Pt (for Ar) by measurement -> heat of adsorption 3.3 kcal/mol
Ni ((100) face, isosteric, initial, for CO) by measurement -> heat of adsorption 30 kcal/mol
C (powder, graphite, isosteric heat, zero-coverage limit, graphitized carbon black, for CH4, 260.6 K) by measurement -> heat of adsorption 3.032 kcal/mol
Fe (film, for CO, 298 K) by measurement -> heat of adsorption 32 kcal/mol
Cu ((100) face, zero-coverage limit, for CO) by measurement -> heat of adsorption 14 kcal/mol
Pt ((111) face, initial heat of chemisorption, for CO) by measurement -> heat of adsorption 32 kcal/mol
Ru ((0001) face, M-H bond energy, relative to free H atoms, derived from H2 desorption energy, for H) by measurement -> heat of adsorption 66 kcal/mol
Pt (polycrystal, metal-N bond energy, per N atom relative to free N atoms, for N) by measurement -> heat of adsorption 121 kcal/mol
MnCl2 (zero surface coverage, for o-xylene, 413 to 433 K) by measurement -> heat of adsorption 14.1 kcal/mol
C (powder, graphite, graphitized carbon black, isosteric heat, for trans-pent-2-ene) by measurement -> heat of adsorption 8.7 kcal/mol
Fe ((100) face, low coverage, per adsorbed atom, for N) by measurement -> heat of adsorption 140 kcal/mol
Mo ((100) face, metal-N bond energy, per N atom relative to free N atoms, for N) by measurement -> heat of adsorption 156 kcal/mol
W (film, evaporated film, for O2) by measurement -> heat of adsorption 194 kcal/mol
Pt ((111) face, M-H bond energy, relative to free H atoms, derived from H2 desorption energy, for H) by measurement -> heat of adsorption 61 kcal/mol
C (graphite, graphitized carbon black, initial differential heat, approximate, for isopropanol) by measurement -> heat of adsorption 7 kcal/mol
Rh (film, initial heat, for O2, 296 K) by measurement -> heat of adsorption 120 kcal/mol
Cu (film, derived from pressure dependence of para-hydrogen conversion rate, standard state half coverage, for H2, 381 to 421 K) by measurement -> heat of adsorption 8 kcal/mol
C (graphite, graphitized carbon black, initial differential heat, approximate, for CCl4) by measurement -> heat of adsorption 9.6 kcal/mol
W ((110) face, β2 state, for H2, 78 K) by measurement -> heat of adsorption 32.7 kcal/mol
Ni (film, zero coverage, weak Type C chemisorption, for N2, 77 K) by measurement -> heat of adsorption 10 kcal/mol
CoCl2 (zero surface coverage, for 1-chloro-1-butene, 323 to 353 K) by measurement -> heat of adsorption 10.3 kcal/mol
W (dilute layer, chemisorption, for NH3) by measurement -> heat of adsorption 70 kcal/mol
ZnO (chemisorption, for H2O, 586 to 674 K) by measurement -> heat of adsorption 30 kcal/mol
W ((100) face, desorption energy, beta state, atomic adsorption, for N2, 300 K) by measurement -> heat of adsorption 75 kcal/mol
Pd ((100) face, fcc, initial heat, low coverage, for CO) by measurement -> heat of adsorption 37 kcal/mol
W (desorption energy, dilute adlayer, for Kr) by measurement -> heat of adsorption 4.5 kcal/mol
Cu ((100) face, zero-coverage limit, most tightly bound state, for CO) by measurement -> heat of adsorption 14 kcal/mol
Ru ((001) face, hcp, initial heat, low coverage, for CO) by measurement -> heat of adsorption 34 kcal/mol
CoCl2 (zero surface coverage, for 1-pentene, 323 to 353 K) by measurement -> heat of adsorption 5.58 kcal/mol
CoCl2 (zero surface coverage, for 1-chlorobutane, 323 to 353 K) by measurement -> heat of adsorption 9.36 kcal/mol
W ((111) face, β4 state, for H2) by measurement -> heat of adsorption 36.6 kcal/mol
Fe (lowest coverage listed (2 ml adsorbed), falls with coverage, for NH3) by measurement -> heat of adsorption 18 kcal/mol